| compound | Curie-Weiss temperature [K], experimental |
|---|---|
| YbMn0.95Cr0.05O3 (hexagonal) | -166 |
| NaO3 | -246.2 |
| CePdSn (Pnma, TiNiSi type) | -68 |
| TbNiSi (Pnma, TiNiSi type) | -2 |
| DyNi2B2C (in the basal plane) | 16.4 |
| Fe3Mo3N (η-carbide type) | 2 |
| NaVF3 (distorted perovskite) | -52.5 |
| CePt2 (Fd-3m, MgCu2 type) | -25 |
| UCd11 (from high-temperature susceptibility) | -23 |
| LaTi0.05Co0.95O3 | -237 |
| ZnFe2O4 (spinel) | 120 |
| SmOs4Sb12 (filled skutterudite, Curie-Weiss fit with van Vleck term) | -0.99 |
| PrFe2Ge2 | 10 |
| Fe2(SO4)3 (300 to 900 K) | -75 |
| Nd (polycrystalline average) | 4.3 |
| TbRh2Ge2 | -12 |
| Eu2RuH6 | 43 |
| Co0.02Cu0.98 | -19 |
| Ce2Ir3Sb4 (Pnma, polycrystal, modified Curie-Weiss fit, 0.1 T) | -24.4 |
| Co0.997Ni0.003Sb3 (polycrystal, undoped CoSb3 susceptibility subtracted) | -11.17 |
| PrRu4P12 (Im-3, filled skutterudite) | -7 |
| NiMn2O4 | -392 |
| LaFeO3 (very approximate, Curie-Weiss law poorly obeyed) | -2000 |
| La0.95Ba0.05Mn0.95Ti0.05O3 (orthorhombic perovskite, approximate, low-temperature modification) | 74 |
| CsReF6 | -35 |
| CdCr2O4 (spinel) | -83 |
| YbFe4P12 (Im-3, polycrystal, filled skutterudite, Curie-Weiss fit above 70 K) | -67 |
| NiSO4(H2O)6 (powder, α, fit 91.6-314.1 K, diamagnetism corrected) | -6 |
| Tm (hexagonal, along c) | 41 |
| MnAl (approximate) | 646 |
| ErSi (Cmcm, CrB type) | -5 |
| Dy2Sn2O7 (Fd-3m, pyrochlore) | 1.69 |